{"formula": "Eu3Os4Ge13 (Pm-3n, Pr3Rh4Sn13 type)", "source": "measured", "unit cell": "a = 9.055 Å"}
{"formula": "Pr3Rh4Sn13 (Pm-3n, powder, Pr3Rh4Sn13 type, primitive cubic)", "source": "measured", "unit cell": "a = 9.693 Å"}